{"formula": "CePO4(H2O) (at 589 nm, rhabdophane, natural mineral, mixed rare earths, in the basal plane)", "source": "measured", "refractive index": 1.667}
{"formula": "Ca5(AsO3OH)2(AsO4)2(H2O)9 (P-1, at 589 nm, ferrarisite, middle principal value)", "source": "measured", "refractive index": 1.572}
{"formula": "CdS (extrapolated to infinite wavelength)", "source": "measured", "refractive index": 2.31}
{"formula": "TiO2 (P42/mnm, at 2000 nm, rutile, in the basal plane)", "source": "measured", "refractive index": 2.399}